Laboratory data

Task: give the experimental result for CoBe (Pm-3m, CsCl type).
Answer: unit cell a = 2.615 Å